Laboratory data

formula & method & unit cell \\
\hline
CeDy4S7 (monoclinic Y5S7 type) & experiment & a = 12.855 Å, b = 3.84 Å \\
Cd5(OH)8(NO3)2(H2O)2 (powder) & experiment & a = 18.931 Å, b = 6.85 Å, c = 5.931 Å \\
Y6I10Ru & experiment & a = 9.456 Å, b = 9.643 Å, c = 7.629 Å \\
Pb2V2O7 (chervetite) & experiment & a = 13.47 Å \\